According to lab measurements, MoO2F2 (298 K) has a formation enthalpy of -1200 kJ/mol.
According to lab measurements, WO3 (α, 298 K) has a formation enthalpy of -848 kJ/mol.
In the laboratory, AgNO2 (orthorhombic, 298 K) shows a formation enthalpy of -45 kJ/mol.
In the laboratory, BN (298 K) shows a formation enthalpy of -248 kJ/mol.